Experimental results

composition	Curie temperature (measured) [K]
Sr2CrReO6 (double perovskite, ferrimagnetic, approximate)	625
Ho0.25Dy0.75 (helix to ferromagnet)	50
Ni0.879Pd0.121 (polycrystal, approximate, annealed, from thermal expansion)	630
MnFeP0.45As0.55	300
Fe2P0.8B0.2	512
CrTe	335
Gd2Co17 (R-3m, Th2Zn17 type)	1209
Fe3Ge (P63/mmc, hexagonal ε (D019), dominant phase in Fe-27 at.% Ge alloy)	638
DyFe10Si2 (I4/mmm, ThMn12 type)	566
La0.5Eu0.2Ba0.3MnO3 (R-3c, polycrystal, rhombohedral)	198
Fe0.65Co0.35 (Im-3m, bcc (A2))	1210
Fe1.67Sn (P63/mmc, B8_2)	583